Measured properties

- BaFe2As2 (Fe sublattice, undoped): Néel temperature (measured) 143 K
- DyMn2O5 (Pbam, onset of incommensurate Mn order): Néel temperature (measured) 43 K